Reported measurements

CdS (P63mc, wurtzite, table headed low temperature) was studied experimentally, and its unit cell equals a = 4.14 Å.

As measured, Si (wurtzite) is found to have a unit cell of a = 3.8 Å.

Hf2Al3 (Zr2Al3 type) was studied experimentally, and its unit cell equals a = 9.52 Å, b = 13.76 Å, c = 5.52 Å.

As measured, B (P-4n2, tetragonal, 298 K) is found to have a unit cell of a = 8.74 Å, c = 5.08 Å.

VC (face-centred cubic, nominal composition, carbon-deficient lattice possible) was studied experimentally, and its unit cell equals a = 4.15 Å.

As measured, MgFe4(SO4)6(OH)2(H2O)20 (powder, magnesiocopiapite) is found to have a unit cell of a = 7.35 Å, b = 18.79 Å, c = 7.39 Å.

As measured, FePO4 (powder, monoclinic) is found to have a unit cell of a = 5.49 Å, b = 7.49 Å, c = 8.06 Å.

As measured, CoPt (P4/mmm, L1_0 (CuAu I type), ordered, 298 K) is found to have a unit cell of a = 3.8 Å, c = 3.7 Å.

As measured, Nb0.38Re0.62 (I-43m, A12 (α-Mn type)) is found to have a unit cell of a = 9.77 Å.

As measured, Ce2Ru3Ge5 (U2Co3Si5 type) is found to have a unit cell of a = 9.92 Å, b = 12.38 Å, c = 5.89 Å.

As measured, KSbF3NO3 (orthorhombic) is found to have a unit cell of a = 7.91 Å, b = 7.86 Å, c = 18.09 Å.

As measured, Hg0.5Pb0.5Ba2Ca4Cu5O12 (tetragonal, oxygen content 12+delta) is found to have a unit cell of a = 3.85 Å, c = 22.17 Å.